## Si (enthalpy of atomisation at 298 K, 298 K)
Measured results
cohesive energy: 108.9 kcal/mol

## Li (heat of sublimation at 25 C, 298 K)
Measured results
cohesive energy: 37 kcal/mol

## Rb (enthalpy of sublimation to atoms)
Measured results
cohesive energy: 20.5 kcal/mol

## Li (Im-3m, bcc, enthalpy of atomization, 298 K)
Measured results
cohesive energy: 38.4 kcal/mol

## Al (enthalpy of formation of gaseous atoms at 298 K, 298 K)
Measured results
cohesive energy: 78.7 kcal/mol

## K (heat of atomization at 0 K, 0 K)
Measured results
cohesive energy: 21.42 kcal/mol

## Li (298 K)
Measured results
cohesive energy: 39 kcal/mol

## Ru
Measured results
cohesive energy: 155.4 kcal/mol

## NaCl
Measured results
cohesive energy: 153.2 kcal/mol

## Hf (298 K)
Measured results
cohesive energy: 148.5 kcal/mol

## Er (enthalpy of formation of monatomic gas at 0 K, 0 K)
Measured results
cohesive energy: 76.08 kcal/mol

## Au (standard enthalpy of atomisation, 298 K)
Measured results
cohesive energy: 87.3 kcal/mol

## S (heat of atomization, 300 K)
Measured results
cohesive energy: 66 kcal/mol

## Au (0 K)
Measured results
cohesive energy: 87.3 kcal/mol

## Fe (α, enthalpy of atomization at 298 K, 298.15 K)
Measured results
cohesive energy: 99.5 kcal/mol

## Ce (Fm-3m, fcc, heat of sublimation at 25 C, 298 K)
Measured results
cohesive energy: 101.15 kcal/mol

## Rb (0 K)
Measured results
cohesive energy: 18.9 kcal/mol

## W (atomization enthalpy at 298 K, 298 K)
Measured results
cohesive energy: 203.1 kcal/mol

## Dy (heat of vaporization at 298 K, 298 K)
Measured results
cohesive energy: 70 kcal/mol

## GaAs
Measured results
cohesive energy: 154.7 kcal/mol

## Th (enthalpy of atomization at 300 K, 300 K)
Measured results
cohesive energy: 137 kcal/mol

## Ca (heat of atomization, 300 K)
Measured results
cohesive energy: 42.2 kcal/mol

## Au (heat of sublimation to atoms at 25 C, 298 K)
Measured results
cohesive energy: 90.5 kcal/mol

## Hf (α, hexagonal, enthalpy of formation of monatomic gas at 0 K, 0 K)
Measured results
cohesive energy: 147.92 kcal/mol

## Y (heat of atomization at 300 K, 300 K)
Measured results
cohesive energy: 98 kcal/mol